composition	bond length (measured) [Å]
NiCr2O4 (I41/amd, powder, tetragonally distorted spinel, longer of two independent distances, for Cr-O, 77 K)	1.99
Sn4P3 (R-3m, laitakarite type, for Sn-P)	2.66
Cr3S4 (brezinaite, mean over octahedron, Cr site 2, for Cr-S)	2.4
NiP (NiP type (oP16), P-P pairs, for P-P)	2.43
MoOF4 (form I, chain structure, for Mo-O)	1.64
FeSb2 (for Fe-Sb)	2.5762
Yb2Fe3O7 (P63/mmc, for Yb-O)	2.2
V4O7 (Magnéli, triclinic metallic phase, V1-V2 sites, metallic phase, for V-V, 298 K)	2.77